{"formula": "Y2O3 (cubic)", "source": "experimental", "static permittivity": 14}
{"formula": "LiTaO3 (high frequency, clamped, in the basal plane)", "source": "experimental", "static permittivity": 41}
{"formula": "MgTi2O5 (ceramic, brookite type, at 1 MHz, 293 K)", "source": "experimental", "static permittivity": 16}
{"formula": "LiTaO3 (clamped, high frequency, along c)", "source": "experimental", "static permittivity": 43}